[lab-measured] NaAlSi3O8 (at 589 nm, triclinic, middle principal value): refractive index = 1.529